Laboratory data

KCl (anion vacancy, for Cl) | lab-measured | vacancy migration energy 23 kcal/mol
KBr (for K) | lab-measured | vacancy migration energy 15 kcal/mol
CsI (for Cs) | lab-measured | vacancy migration energy 13.4 kcal/mol